## NaBi (P4/mmm, incongruent, peritectic decomposition)
Measured results
melting point: 719 K

## Ti
Measured results
melting point: 1940 K